Experimental results

[lab-measured] Al2O3 (R-3c, sapphire, along c, 422 K): thermal conductivity = 24.2 W/(m K)
[lab-measured] Ni (973 K): thermal conductivity = 71 W/(m K)
[lab-measured] Al2O3 (sample density 3800 kg/m3): thermal conductivity = 29 W/(m K)
[lab-measured] Zn (373 K): thermal conductivity = 110.8 W/(m K)
[lab-measured] Ag (273 K): thermal conductivity = 458.2 W/(m K)
[lab-measured] Sn (β (white tin), 273 to 373 K): thermal conductivity = 73.2 W/(m K)
[lab-measured] TiO2 (polycrystal, rutile, 298 K): thermal conductivity = 5.12 W/(m K)
[lab-measured] Y3Al5O12 (Tm-doped laser crystal): thermal conductivity = 13 W/(m K)